## GeFe2O4 (Fd-3m, spinel, natural brunogeierite)
Measured results
unit cell: a = 8.409 Å